Measurements on Au yield a melting point of 1330 K.
By experiment, one obtains for TiMn2 (P63/mmc, C14 Laves) a melting point of 1600 K.
Measurements on In (ITS-90 freezing point at 1 atm) yield a melting point of 430 K.
By experiment, one obtains for Al (Fm-3m, fcc) a melting point of 933 K.
By experiment, one obtains for HBr (solid) a melting point of 185 K.
By experiment, one obtains for KMgF3 (perovskite) a melting point of 1410 K.
By experiment, one obtains for Sm (bcc) a melting point of 1340 K.
By experiment, one obtains for Ti (β) a melting point of 1940 K.
Measurements on Mo (polycrystal, metal wire) yield a melting point of 2900 K.
Measurements on NaTaO3 yield a melting point of 2080 K.
By experiment, one obtains for AgGaS2 a melting point of 1250 K.
Measurements on Hg2I2 yield a melting point of 563 K.
By experiment, one obtains for Ta0.8Hf0.2C (solid solution 4TaC + 1HfC) a melting point of 4220 K.
Measurements on YbCrO3 (Pnma, orthorhombic, approximate) yield a melting point of 2590 K.
Measurements on CdK6(P2O7)2 yield a melting point of 979 K.
Measurements on WC yield a melting point of 3090 K.
By experiment, one obtains for CaO (Fm-3m, NaCl type) a melting point of 3170 K.
Measurements on Tb (bcc) yield a melting point of 1630 K.